Reported measurements

Researchers measured Fe0.5Ni0.5As2 (Pnnm, marcasite/loellingite type, four of the six cation-anion bonds, for (Fe,Ni)-As, 298 K) and found that its bond length is 2.367 Å. Researchers measured (As2O2)(SO4) (As-O-As bridge, shorter of two, for As-O) and found that its bond length is 1.75 Å. When BaTi0.96Ce0.04O3 (for Ti-O) is measured, the bond length is 2.007 Å. When Ca (Fm-3m, fcc (A1), for Ca-Ca, 298 K) is measured, the bond length is 3.951 Å. Researchers measured YBa2Cu3O6.40 (P4/mmm, powder, tetragonal, Cu2-O2 in-plane bond, for Cu-O, 296 K) and found that its bond length is 1.944 Å. Researchers measured HI3O8 (I-OH bond in HOIO2 unit, for I-O) and found that its bond length is 1.9 Å. When SnWO4 (shortest of distorted octahedron, for Sn-O) is measured, the bond length is 2.18 Å. When MoOCl3(POCl3) (P21/c, terminal oxo ligand, for Mo-O) is measured, the bond length is 1.63 Å. When Se (P3121, α (trigonal, Se-I), within the chain, for Se-Se) is measured, the bond length is 2.37 Å. When SmSI (R-3m, rhombohedral, for Sm-I) is measured, the bond length is 3.29 Å. Researchers measured Mn (γ, fcc, for Mn-Mn, 1368 K) and found that its bond length is 2.7311 Å. Researchers measured Fe2O3 (γ, maghemite, defect inverse spinel, octahedral site, for Fe-O) and found that its bond length is 2.05 Å. Researchers measured Rb (Im-3m, bcc, for Rb-Rb, 100 K) and found that its bond length is 4.87 Å. When LaF3 (LaF3 type, shortest of six distinct distances, for La-F) is measured, the bond length is 2.421 Å. Researchers measured CdCO3 (R-3c, calcite, for Cd-O) and found that its bond length is 2.32 Å. When (NbSe4)3I (P4/mnc, (NbSe4)3I type, tetragonal, short Nb I-Nb I distance along c, for Nb-Nb) is measured, the bond length is 3.06 Å. When Na2S (Fm-3m, antifluorite, for Na-S) is measured, the bond length is 2.83 Å. Researchers measured ICl (α, intramolecular, first of two inequivalent molecules, for I-Cl) and found that its bond length is 2.44 Å. Researchers measured Mg2SiO4 (Pnma, forsterite, Mg(1)-O(2), two bonds, for Mg-O) and found that its bond length is 2.07 Å. Researchers measured Cs2TcOCl5 (for Tc-O) and found that its bond length is 1.65 Å. When Pr2Si2O7 (P21/c, α, shortest, Pr(2)-O(7), for Pr-O) is measured, the bond length is 2.25 Å. When Rb3PdF5 (P4/mbm, tetragonal, for Pd-F) is measured, the bond length is 1.926 Å. Researchers measured CdS (P63mc, wurtzite, for Cd-S) and found that its bond length is 2.532 Å. When SrTiO3 (cubic perovskite, for Ti-O) is measured, the bond length is 1.95 Å.